Values from experiment

- Rb (heat of sublimation of the metal, 298 K): cohesive energy (experimental) 19.5 kcal/mol
- B (heat of atomization at 300 K, 300 K): cohesive energy (experimental) 135 kcal/mol
- Kr (solid, to monatomic vapour at the melting point): cohesive energy (experimental) 2.67 kcal/mol
- Cr (sublimation enthalpy at 25 C, 298 K): cohesive energy (experimental) 95 kcal/mol
- Ru (0 K): cohesive energy (experimental) 152.6 kcal/mol
- Tb (heat of vaporization at 0 K, 0 K): cohesive energy (experimental) 93.4 kcal/mol
- Cd (latent heat of vaporization): cohesive energy (experimental) 27 kcal/mol
- Nd (dhcp, heat of sublimation at 25 C, 298 K): cohesive energy (experimental) 78.507 kcal/mol
- Li (heat of atomisation from standard state): cohesive energy (experimental) 39 kcal/mol
- C (sublimation enthalpy to monatomic gas at 298 K, 298 K): cohesive energy (experimental) 170.9 kcal/mol
- Ga: cohesive energy (experimental) 66.5 kcal/mol
- Zn (heat of vaporization to atoms): cohesive energy (experimental) 31.2 kcal/mol
- La (heat of atomization at 25 C, 298 K): cohesive energy (experimental) 99.6 kcal/mol
- Sr (298 K): cohesive energy (experimental) 39.1 kcal/mol
- Ba (298 K): cohesive energy (experimental) 43.5 kcal/mol
- Si: cohesive energy (experimental) 105 kcal/mol